According to lab measurements, Co56Ta9B35 (amorphous) has a shear modulus of 93.8 GPa.
According to lab measurements, CaCO3 (calcite, isotropic mean value for mineral) has a shear modulus of 30.7 GPa.
In the laboratory, ThO2 (Fm-3m, fluorite, extrapolated to zero porosity, 298 K) shows a shear modulus of 96.9 GPa.
According to lab measurements, Ta (Hill average of single-crystal elastic constants, 300 K) has a shear modulus of 69.3 GPa.
In the laboratory, Pr (hexagonal) shows a shear modulus of 14.8 GPa.
According to lab measurements, KF (Fm-3m, rock salt, Hill average of single-crystal constants, 298 K) has a shear modulus of 16.88 GPa.
According to lab measurements, Fe6N2 (ε) has a shear modulus of 78 GPa.
According to lab measurements, Nd has a shear modulus of 14.8 GPa.
According to lab measurements, MgO (isotropic average, 1000 K) has a shear modulus of 114.1 GPa.
According to lab measurements, Si (Fd-3m, diamond, along [100]) has a shear modulus of 79.4 GPa.
In the laboratory, NaCl (Fm-3m, rock salt, Hill average of measured single-crystal elastic constants, 298 K) shows a shear modulus of 15.78 GPa.
In the laboratory, Bi shows a shear modulus of 13 GPa.
According to lab measurements, TiB2 (hexagonal) has a shear modulus of 263 GPa.
In the laboratory, Al2O3 (ceramic, 99.7% alumina, bulk density 3.88 g/cm3) shows a shear modulus of 146 GPa.
In the laboratory, Ba6Y2Al4O15 (ceramic) shows a shear modulus of 52.9 GPa.
In the laboratory, Gd3Ga5O12 (garnet, Hill average of single-crystal constants, adiabatic, 293 K) shows a shear modulus of 88.41 GPa.
In the laboratory, CaMgSi2O6 (diopside) shows a shear modulus of 63.6 GPa.
In the laboratory, Zn shows a shear modulus of 34.474 GPa.
In the laboratory, Fe (polycrystal) shows a shear modulus of 82.32 GPa.
In the laboratory, Y (298 K) shows a shear modulus of 26 GPa.
According to lab measurements, Ti2AlN (MAX phase, hexagonal) has a shear modulus of 124 GPa.
According to lab measurements, Fe (298 K) has a shear modulus of 77 GPa.
According to lab measurements, Mg0.94Fe0.06SiO3 (orthorhombic pyroxene, isotropic average, 298 K) has a shear modulus of 73.9 GPa.
In the laboratory, Zn (single-crystal modulus for specimen axis along the given direction, in the basal plane) shows a shear modulus of 48.74 GPa.
In the laboratory, Al2O3 (R-3c, α-Al2O3, Hill average of single-crystal constants, 298 K) shows a shear modulus of 163.36 GPa.
In the laboratory, Mn2SiO4 (Pnma, olivine, Hill average of single-crystal constants, 298 K) shows a shear modulus of 54.6 GPa.
According to lab measurements, Cu3SbSe4 (298 K) has a shear modulus of 19 GPa.
According to lab measurements, Ni82P18 (amorphous, 283 K) has a shear modulus of 40.8 GPa.
According to lab measurements, RbCoF3 (Pm-3m, cubic perovskite, Hill average of single-crystal elastic constants, 295 K) has a shear modulus of 39.68 GPa.
In the laboratory, Ag shows a shear modulus of 29.6 GPa.
In the laboratory, Pb5Ge3O11 (trigonal, Hill average of single-crystal constants, adiabatic, 298 K) shows a shear modulus of 23.82 GPa.
In the laboratory, Zn shows a shear modulus of 41.9 GPa.